Values from experiment

composition, source, work function [eV]
"Ni (film, evaporated on cleaved Si in ultrahigh vacuum)", experimental, 5.1
"CaB6 (film, from Richardson plot, thick coating)", experimental, 2.9
Fe ((110) face), experimental, 5
"Re ((1100) face, hcp)", experimental, 5.2
"ScB2 (effective work function, 1600 K)", experimental, 3.8
Cr (polycrystal), experimental, 4.6
TbB6 (Richardson work function), experimental, 3.3
Al (freshly distilled), experimental, 4.4
Re (filament surface before oxidation or carburisation), experimental, 5.4
Mo, experimental, 4.3
"Fe ((111) face, α)", experimental, 4.8
"Cs (typical value, 293 K)", experimental, 1.9
Cu (approximate value), experimental, 4.6
"CeO2 (effective thermionic work function at T, 1800 K)", experimental, 2.8
Sb, experimental, 4.7
"Cs (Im-3m, bcc)", experimental, 1.9
"LaB6 (film, average, hot cathode, coating on metal)", experimental, 2.7
W (cold field-emission tip), experimental, 4.3
"Re (Richardson work function, not temperature-corrected)", experimental, 5.1
W ((001) face), experimental, 4.9
"ZrO2 (effective work function, 1700 K)", experimental, 4
C (graphene), experimental, 4.5
C (graphite), experimental, 4.8
Cu2O, experimental, 5